formula & method & static permittivity \\
\hline
Sr0.5Ba0.5Nb2O6 (along c, 298 K) & experiment & 400 \\
SbBr3 (293 K) & experiment & 5.1 \\
BaTiO3 (tetragonal, constant stress, engineered neutral domains, domain size 60 um, along [111], 298 K) & experiment & 1959 \\
RbH2PO4 (tetragonal, small-signal, along c, 298 K) & experiment & 22 \\